Measured properties

Measurements on (NH4)2TeCl6 (Fm-3m, K2PtCl6 type) yield a unit cell of a = 10.18 Å.

Measurements on Mn3Co3Si (X phase) yield a unit cell of a = 12.47 Å, b = 15.5 Å, c = 4.76 Å.

Measurements on LiInSn (F-43m, MgAgAs type) yield a unit cell of a = 6.676 Å.

By experiment, one obtains for GeSb4Te7 (trigonal) a unit cell of a = 4.25 Å, c = 23.852 Å.

Measurements on Ba(Nd0.5Ta0.5)O3 (perovskite) yield a unit cell of a = 8.556 Å.

By experiment, one obtains for FeO(OH) (goethite (α), Pnma setting) a unit cell of a = 9.95 Å, b = 3.01 Å, c = 4.62 Å.

Measurements on CaBa(CO3)2 (P321, paralstonite) yield a unit cell of a = 8.692 Å, c = 6.148 Å.

Measurements on EuF3 (orthorhombic) yield a unit cell of a = 6.611 Å, b = 7.016 Å, c = 4.396 Å.